Values from experiment

composition & method & electron mobility [cm²/(V s)] \\
\hline
HgS (cinnabar (α, hexagonal)) & experiment & 45 \\